When Ni is measured, the density is 8885 kg/m³.
Researchers measured Y (α, 297 K) and found that its density is 4469 kg/m³.
Researchers measured SiO2 (film) and found that its density is 2220 kg/m³.
Researchers measured (NH4)2S2O8 (monoclinic, 298 K) and found that its density is 1982 kg/m³.